Laboratory data

composition, source, effective paramagnetic moment [μB]
"UAuCu4 (F-43m, polycrystal, AuBe5 type, Curie-Weiss fit above 150 K, for U)", experimental, 3.19
"CeNiGe2 (Cmcm, CeNiSi2 type, for Ce)", experimental, 2.5
"Ho3Rh2 (polycrystal, Y3Rh2 type, for Ho)", experimental, 10.63
"Ti4O7 (average per Ti atom, above the transition up to 500 K, temperature-independent term subtracted, for Ti)", experimental, 0.319
"MnGe (P213, B20, for Mn)", experimental, 3
ReI2 (for Re), experimental, 0.5
"La12Fe57.5As41 (Pmmn, modified Curie-Weiss fit, for Fe)", experimental, 1.13
"Fe (α, for Fe)", experimental, 3.13
"Pr0.89Fe4Sb12 (Im-3, filled skutterudite, per Fe site, from high-temperature susceptibility, for Fe)", experimental, 0.6
"NH4V(SO4)2(H2O)12 (for V, 80 K)", experimental, 2.7
"K2RuCl5(H2O) (for Ru, 291 K)", experimental, 2.19
"Ba3NpO6 (for Np, 4 to 300 K)", experimental, 0.49